Experimental results

According to lab measurements, Au (at 12400 nm, electropolished) has a reflectance of 99.5 %.

According to lab measurements, Cu (at 500 nm) has a reflectance of 65 %.

In the laboratory, Rh (film, at 1500 nm, freshly evaporated) shows a reflectance of 88.2 %.

In the laboratory, Al (film, at 650 nm, evaporated on glass, 293 K) shows a reflectance of 82 %.

In the laboratory, Cu3FeS4 (at 400 nm, idaite, R1, polarised) shows a reflectance of 13.9 %.

In the laboratory, Au (at 400 nm, native gold, mean of measurements, polished) shows a reflectance of 32.3 %.

In the laboratory, Os (at 546 nm, native osmium, hexagonal, R2, in air, natural mineral, may contain Ir and Ru) shows a reflectance of 62.3 %.

According to lab measurements, Au (at 2000 nm, 298 K) has a reflectance of 98.5 %.

In the laboratory, MnS (at 650 nm, alabandite) shows a reflectance of 21.9 %.

According to lab measurements, MnO(OH) (manganite, white light (3050 K source), relative to pyrite 54.5%, mean over orientations, 298 K) has a reflectance of 17 %.

According to lab measurements, Pb (at 589 nm) has a reflectance of 62 %.

In the laboratory, Cu3AsS4 (at 464 nm, luzonite, natural mineral, As partly replaced by Sb, along c) shows a reflectance of 26 %.